Measured properties

composition, source, heat of fusion [kJ/mol]
FeGe2, experimental, 70.89
As4S4, experimental, 25.4
PH3, experimental, 1.1
Ge, experimental, 37
KHSO4, experimental, 18
B, experimental, 50
Cu0.893Ge0.107 (α(Cu) solid solution), experimental, 9.418
MnCl2, experimental, 37.7
AgNO3 (hexagonal), experimental, 11.55
Pb, experimental, 4.782
CaCl2 (tetragonal), experimental, 28.2
BaI2, experimental, 27
BeF2, experimental, 4.76
Mg2TiO4, experimental, 129.7
BeCl2, experimental, 8.7
CrO2F2, experimental, 23.4
Hf(BH4)4, experimental, 14.2
Br2 (solid), experimental, 10.79
Sb2O3 (β cubic), experimental, 61.71
CdSO4, experimental, 20
CoI2, experimental, 35
Cl2 (solid), experimental, 6.41
NaF, experimental, 33.35
Pd, experimental, 18
Cs2O, experimental, 19.2
Mn3O4 (β), experimental, 127.7
SiO2 (high cristobalite), experimental, 9.6
NiS (hexagonal), experimental, 30.1
Fe2SiO4 (enthalpy term of linear Gibbs energy of fusion), experimental, 92.05
SbF3 (orthorhombic), experimental, 21.4
PdCl2, experimental, 21
Bi2Te3 (R-3m), experimental, 120.5